ThC2 (γ, cubic, high-temperature phase) by measurement -> unit cell a = 5.81 Å
Ba2In2O5 (brownmillerite, orthorhombic, 298 K) by measurement -> unit cell a = 6.08 Å, b = 16.79 Å, c = 5.89 Å
CuTbS2 (monoclinic, unique axis c) by measurement -> unit cell a = 6.34 Å, b = 6.72 Å, c = 7.02 Å
Ba0.75Sr0.25RuO3 (P63/mmc, 6H) by measurement -> unit cell a = 5.69 Å, c = 13.95 Å
LiPbPO4 by measurement -> unit cell b = 18.64 Å, c = 4.94 Å
Ca2NH (rocksalt-based) by measurement -> unit cell a = 10.13 Å
CuGaAlO4 (Fd-3m, spinel) by measurement -> unit cell a = 8.18 Å
TiS1.0Te1.0 by measurement -> unit cell a = 3.59 Å, c = 6.19 Å
GdN (Fm-3m, NaCl type) by measurement -> unit cell a = 4.99 Å
Ba2Sb2Ni3Fe8O22 (P-3m1, powder, 6L ferrite) by measurement -> unit cell a = 5.88 Å, c = 14.24 Å
K (cI2, 298 K) by measurement -> unit cell a = 5.32 Å
GdRu4B4 (I41/acd, LuRu4B4 type) by measurement -> unit cell a = 7.47 Å, c = 15.01 Å
Cs2MnMgF6 (R-3m, 12L elpasolite, Cs2NaCrF6 type) by measurement -> unit cell a = 6.22 Å, c = 30 Å
Bi3Rh (β, like Bi3Ni, orthorhombic) by measurement -> unit cell a = 11.52 Å, b = 9.03 Å, c = 4.24 Å
ErNi0.43Ga1.57 (P63/mmc, CaIn2 type) by measurement -> unit cell a = 4.34 Å, c = 6.98 Å
WO3 (powder, triclinic) by measurement -> unit cell a = 7.31 Å, b = 7.52 Å, c = 7.67 Å
K3P11 (crystalline, oP56, 293 K) by measurement -> unit cell a = 10.31 Å, b = 13.94 Å, c = 10.45 Å
RhSe2Cl7 (orthorhombic) by measurement -> unit cell a = 7.88 Å, b = 10.77 Å, c = 12.97 Å
MgSr (CsCl type) by measurement -> unit cell a = 3.91 Å
Fe0.92Ge0.08 (α solid solution, heat treated at 1000 C) by measurement -> unit cell a = 2.88 Å
LiClO4(H2O)3 (P63mc) by measurement -> unit cell a = 7.72 Å, c = 5.45 Å
LiEuH3 (perovskite type) by measurement -> unit cell a = 3.8 Å
LiInS2 (annealed, rose-coloured) by measurement -> unit cell a = 6.9 Å
K3PdF6 (powder, tetragonal, 298 K) by measurement -> unit cell a = 8.85 Å, c = 8.38 Å
Ni49.9Mn28.6Ga21.5 (polycrystal, 7M martensite, as-spun fibre, 263 K) by measurement -> unit cell a = 4.25 Å, b = 5.53 Å
KH2PO4 (tetragonal paraelectric, approximate) by measurement -> unit cell c = 6.9 Å
Cu2Se (berzelianite, cubic) by measurement -> unit cell a = 5.73 Å
Cu2BaSnSe4 (orthorhombic) by measurement -> unit cell a = 11.11 Å, b = 11.23 Å, c = 6.74 Å
CuI (β, hexagonal, high-temperature phase, above 369 C) by measurement -> unit cell a = 4.28 Å, c = 7.17 Å
Fe3(P2O7)2 (powder) by measurement -> unit cell a = 12.64 Å, b = 8.35 Å, c = 9.74 Å
Ga4SnSe7 (orthorhombic) by measurement -> unit cell b = 12.37 Å, c = 7.6 Å
FeCr2O4 (Fd-3m, spinel) by measurement -> unit cell a = 8.38 Å